{"formula": "GaAs (n-type, highest reported value, with Ta, 300 K)", "source": "measured", "Schottky barrier for electrons [eV]": 0.85}
{"formula": "Si ((110) face, epitaxial interface, possibly 8-fold, with CoSi2)", "source": "measured", "Schottky barrier for electrons [eV]": 0.7}
{"formula": "Si ((111) face, n-type, epitaxial NiSi2, with NiSi2)", "source": "measured", "Schottky barrier for electrons [eV]": 0.64}
{"formula": "Si ((111) face, n-type, epitaxial type A NiSi2, with NiSi2)", "source": "measured", "Schottky barrier for electrons [eV]": 0.62}
{"formula": "Si ((111) face, n-type, no intentional heat treatment, interface may contain Pd2Si, with Pd)", "source": "measured", "Schottky barrier for electrons [eV]": 0.74}
{"formula": "GaAs (film, 1e+16 carriers per cm³, MOCVD-grown GaAs, metal deposited in UHV, with Mn)", "source": "measured", "Schottky barrier for electrons [eV]": 0.82}
{"formula": "ZnO ((000-1) face, O face, silver oxide contact, with Ag)", "source": "measured", "Schottky barrier for electrons [eV]": 1}
{"formula": "SiC (P63mc, (0001) face, 6H, n-type, Si face, with Ni, 300 K)", "source": "measured", "Schottky barrier for electrons [eV]": 1.41}
{"formula": "Si ((111) face, n-type, with PtSi)", "source": "measured", "Schottky barrier for electrons [eV]": 0.83}
{"formula": "Si (n-type, Ti-W alloy contact, Ti content 20 or 30 at%)", "source": "measured", "Schottky barrier for electrons [eV]": 0.51}
{"formula": "SiO2 (amorphous, film, SiO2 electron affinity taken as 0.9 eV, with Au)", "source": "measured", "Schottky barrier for electrons [eV]": 4.26}
{"formula": "ZnO (film, 1e+16 carriers per cm³, n-type, a-plane epitaxial film, ideality factor 1.50, with Ag)", "source": "measured", "Schottky barrier for electrons [eV]": 0.84}
{"formula": "CdS (n-type, in air, with Ru)", "source": "measured", "Schottky barrier for electrons [eV]": 1.28}
{"formula": "Si (n-type, highest reported value, with CoSi)", "source": "measured", "Schottky barrier for electrons [eV]": 0.68}
{"formula": "SiC (P63mc, 4H, n-type, before anneal, with Ti0.58W0.42)", "source": "measured", "Schottky barrier for electrons [eV]": 1.23}
{"formula": "InP (n-type, conventional diode without interlayer, with Cu)", "source": "measured", "Schottky barrier for electrons [eV]": 0.48}
{"formula": "GaAs (n-type; average where reported values spread, with Ni, 300 K)", "source": "measured", "Schottky barrier for electrons [eV]": 0.91}
{"formula": "Ge (n-type, with Au)", "source": "measured", "Schottky barrier for electrons [eV]": 0.58}
{"formula": "GaAs ((111) face, n-type, chemically etched surface, with Sn, 300 K)", "source": "measured", "Schottky barrier for electrons [eV]": 0.7}
{"formula": "ZnO (n-type, with Pt, 300 K)", "source": "measured", "Schottky barrier for electrons [eV]": 0.75}
{"formula": "GaN (Au/Pt/Ti multilayer contact, annealed 400-700 C, n-type)", "source": "measured", "Schottky barrier for electrons [eV]": 0.48}
{"formula": "SiC (P63mc, (0001) face, 4H, laterally homogeneous, extrapolated to n=1, with Pd)", "source": "measured", "Schottky barrier for electrons [eV]": 1.63}
{"formula": "SiC (P63mc, (0001) face, 4H, as deposited, with Pt)", "source": "measured", "Schottky barrier for electrons [eV]": 1.817}
{"formula": "ZnS (vacuum-cleaved surface, with Ti, 298 K)", "source": "measured", "Schottky barrier for electrons [eV]": 1.1}
{"formula": "Ge ((111) face, n-type, native interface, with Sm)", "source": "measured", "Schottky barrier for electrons [eV]": 0.45}
{"formula": "PbO (n-type, with In, 300 K)", "source": "measured", "Schottky barrier for electrons [eV]": 0.93}
{"formula": "ZnS (vacuum-cleaved surface, with In, 298 K)", "source": "measured", "Schottky barrier for electrons [eV]": 1.5}
{"formula": "InP ((001) face, n-type, laterally homogeneous contact, from barrier versus ideality factor, with Au)", "source": "measured", "Schottky barrier for electrons [eV]": 0.53}
{"formula": "GaAs ((100) face, n-type, clean surface, with Bi)", "source": "measured", "Schottky barrier for electrons [eV]": 0.77}
{"formula": "GaN (film, 8e+16 carriers per cm³, effective barrier, average, approximate, additional (NH4)2S treatment, with Pt)", "source": "measured", "Schottky barrier for electrons [eV]": 0.83}
{"formula": "GaAs (n-type, NH4OH:H2O2:H2O etched (residual oxide 8-10 A), as-deposited contact, with Ni)", "source": "measured", "Schottky barrier for electrons [eV]": 0.77}
{"formula": "Si (n-type, with Al)", "source": "measured", "Schottky barrier for electrons [eV]": 0.74}